In the laboratory, Ag (Fm-3m, fcc, electrodeposited, not annealed bulk metal) shows a Vickers hardness of 100 kgf/mm².